Values from experiment

composition, source, electron mobility [cm²/(V s)]
"TiO2 (P42/mnm, rutile, Nb-doped, along a, Hall, 300 K)", lab-measured, 0.2
"GaP (film, 1.4e+18 carriers per cm³, n-type, as-grown (111) epitaxial film on sapphire, 6 um thick, below bulk value)", lab-measured, 70
"Ge (n-type, 0.415 ohm cm, Hall factor 3pi/8, Hall, 298 K)", lab-measured, 2150
"ZnTe (F-43m, zincblende, 298 K)", lab-measured, 350
"SnO2 (film, 5.8e+20 carriers per cm³, F-doped, spray-pyrolysed polycrystalline film, 380 nm)", lab-measured, 16
"PbSe (2.4e+18 carriers per cm³, n-type, 300 K)", lab-measured, 1045
"GaN (film, 6e+18 carriers per cm³, Si-doped, in the basal plane, Hall, 300 K)", lab-measured, 173
"CdTe (F-43m, zincblende, n-type doped, highest value)", lab-measured, 1100
"In0.72Ga0.28As0.60P0.40 (film, 2.3e+18 carriers per cm³, Ge-doped n-type LPE layer, nominal composition, Hall, 300 K)", lab-measured, 1233
"SnO2 (highest value, PVT-grown, annealing study, Hall)", lab-measured, 240
"GaN (6e+16 carriers per cm³, 298 K)", lab-measured, 845
"GaAs (F-43m, cubic ZnS, light-mass electrons, 300 K)", lab-measured, 8600
"Hg0.89Mn0.11Te (2e+15 carriers per cm³, n-type, annealed in Hg vapour, nominal composition, Hall, 77 K)", lab-measured, 210000
"Ge (lattice mobility, 300 K)", lab-measured, 3900
"CdTe (F-43m, zincblende)", lab-measured, 950
"GaAs (film, 1e+14 carriers per cm³, n-type, unintentionally doped epilayer, 300 K)", lab-measured, 7600
"Si (adamantine, Hall, 300 K)", lab-measured, 1880
"SiC (P63mc, 4H, lightly doped, along c, 298 K)", lab-measured, 1000
"GaAs (1.9e+18 carriers per cm³, n-type, as-grown, Hall)", lab-measured, 2167
"Ga0.47In0.53As (film, undoped n-type, lattice-matched to InP, 298 K)", lab-measured, 11000
"GaN (film, Si-implanted at 300 C to about 1e19 cm-3, annealed 1150 C 120 s, sheet value, Hall)", lab-measured, 60
InP (approximate value), lab-measured, 5000
"MnO (n-type, 298 K)", lab-measured, 10
"AgInSe2 (I-42d, 5e+17 carriers per cm³, chalcopyrite, n-type, annealed under minimum S or Se pressure, 298 K)", lab-measured, 600